Experimental results

Task: give the experimental result for InP (at 302 nm, 298 K).
Answer: refractive index 3.162

Task: give the experimental result for MgSiO3 (at 589 nm, enstatite, trace Fe, least principal value).
Answer: refractive index 1.656

Q: What refractive index has been measured for Be2SiO4 (at 589 nm, phenacite, single value)?
A: 1.65.

Q: What refractive index has been measured for Si (at 999300 nm, at 0.3 THz, resistivity 11,000 ohm cm)?
A: 3.414.

Q: What refractive index has been measured for GaSe0.97S0.03 (at 1547 nm)?
A: 2.744.

Task: give the experimental result for BaSiO3.
Answer: refractive index 1.67

Q: What refractive index has been measured for ZnSO4(H2O)7 (at 589 nm, orthorhombic, middle principal value, 298 K)?
A: 1.48.

Task: give the experimental result for KCo(NH3)2(NO2)4 (at 589 nm, orthorhombic, least principal value).
Answer: refractive index 1.702

Task: give the experimental result for KAlSi3O8 (at 589 nm, adularia, greatest principal value).
Answer: refractive index 1.5246

Q: What refractive index has been measured for Fe (at 4762 nm)?
A: 5.3.

Q: What refractive index has been measured for SiO2 (amorphous, fused silica, average value)?
A: 1.45.

Task: give the experimental result for CuBr (at 435.8 nm).
Answer: refractive index 2.3365

Q: What refractive index has been measured for NiSeO4(H2O)6 (at 434 nm, tetragonal, along c)?
A: 1.5258.

Task: give the experimental result for Y3Al5O12 (ceramic).
Answer: refractive index 1.81

Q: What refractive index has been measured for RbClO4 (Pnma, at 589 nm, orthorhombic, middle principal value)?
A: 1.4701.

Q: What refractive index has been measured for Bi3O(PO4)2OH (at 589 nm, least principal value)?
A: 2.06.